{"formula": "NiO (Fm-3m, rock-salt, bulk, approximate, cubic paramagnetic phase above Neel temperature)", "source": "experimental", "unit cell": "a = 4.177 Å"}
{"formula": "YCl3(H2O)6 (monoclinic)", "source": "experimental", "unit cell": "a = 9.602 Å, b = 6.495 Å, c = 7.857 Å"}